Measurements on InAs (direct, 300 K) yield a band gap of 0.35 eV.

Measurements on HgS (α, direct) yield a band gap of 2.03 eV.

By experiment, one obtains for Eu3In2P4 (orthorhombic, 298 K) a band gap of 0.45 eV.

Measurements on (NH4)2In2Ge2Se8 (monoclinic) yield a band gap of 1.95 eV.

Measurements on BeO yield a band gap of 11.2 eV.

Measurements on Ba5Nb4O15 (powder) yield a band gap of 3.85 eV.

By experiment, one obtains for SrTiO3 a band gap of 3.5 eV.

Measurements on CdGe0.32Sn0.68P2 (direct, 300 K) yield a band gap of 1.33 eV.